compound & method & electron mobility [cm²/(V s)] \\
\hline
InP (semi-insulating, Fe-doped, LEC-grown, Hall, 298 K) & experiment & 2200 \\
Si (n-type, donor density 1e16 cm-3) & experiment & 1200 \\